{"formula": "Gd3Ga5O12 (garnet, Hill average of single-crystal constants, adiabatic, 298 K)", "source": "experimental", "transverse speed of sound [km/s]": 3.529}